Laboratory data

formula	thermal conductivity (lab-measured) [W/(m K)]
V2AlC (211 MAX phase, 298 K)	48
Si3N4 (ceramic, β)	25
C (graphite, pyrolytic graphite, in the basal plane, 250 K)	2450
Ni (technical purity, 99.4%, 673 K)	52.3
Al2O3 (ceramic, 99% pure sintered alumina)	29.3
Ni (commercially pure nickel N6)	82.9
Fe (commercially pure iron)	73.269
Ir (200 K)	147
Cu0.68Ni0.32 (cupronickel, 70% Cu 30% Ni taken as weight percent)	29.3
Nd (P63/mmc, α-La type, 298 K)	16.5
Sb (polycrystal, electrolytic, cast, very pure, 273 K)	21
Au (1200 K)	254
W (1944 K)	104
U (orthorhombic, 293 K)	29
U0.8Pu0.2O2 (298 K)	7.82
Zr (1500 K)	29
Mo2C	21.5
Na (solid)	134
Cu0.581Ni0.419 (constantan, nominal 60Cu-40Ni by weight, 173 K)	19
KI (80 K)	13
CdTe (zincblende, 298 K)	7.5
NaCl (polycrystal, pressed at 8,000 atm, 273 K)	7.1
Fe3O4 (300 K)	3.8
Al23O27N5 (ceramic, spinel-type ALON, 296 K)	12.3